Reported measurements

According to lab measurements, CaCO3 (calcite, average over crystal directions, 298 K) has a shear modulus of 32 GPa.